NdTi2Al20 by measurement -> Néel temperature 1.4 K
TmFeO3 (Fe sublattice ordering) by measurement -> Néel temperature 634 K
MnCl2(H2O)2 by measurement -> Néel temperature 6.9 K
Ni0.992S by measurement -> Néel temperature 200 K
GdIn3 (in 6.5 kOe field) by measurement -> Néel temperature 46 K
KFeF3 (cubic perovskite) by measurement -> Néel temperature 115 K
ErCo2Si2 by measurement -> Néel temperature 6 K
FeOOH (α, natural sample) by measurement -> Néel temperature 393 K
NH4CuCl3 (zero field) by measurement -> Néel temperature 1.3 K
K1.5Mn8O16 (hollandite (alpha-MnO2 type)) by measurement -> Néel temperature 52 K
ErFeO3 (Er sublattice ordering) by measurement -> Néel temperature 4.3 K
Ca2CoSi2O7 by measurement -> Néel temperature 5.7 K